Values from experiment

As (R-3m, A7, for As-As, 298 K) | experimental | bond length 2.5 Å
Se (hexagonal tellurium structure, for Se-Se, 298 K) | experimental | bond length 2.4 Å
AlMn2B2 (Cmmm, AlMn2B2 type, for Mn-Al) | experimental | bond length 2.6 Å
IrP2 (P21/c, arsenopyrite type, short metal-metal bond, for Ir-Ir, 298 K) | experimental | bond length 2.8 Å
La0.5Ca0.5MnO3 (La-O2 bond, for La-O) | experimental | bond length 2.4 Å
Ca2AsO4Cl (Pbcm, spodiosite, As-O(1), for As-O) | experimental | bond length 1.7 Å
U(BO3)2 (C2/c, one of three inequivalent B-O distances, for B-O) | experimental | bond length 1.3 Å
KH3(SeO4)2 (Se-OH bond, HSeO4 unit, for Se-O) | experimental | bond length 1.7 Å